Reported measurements

| composition | elastic constant C12 [GPa], experimental |
|---|---|
| Ti (hexagonal, 298 K) | 90 |
| Al | 61.9 |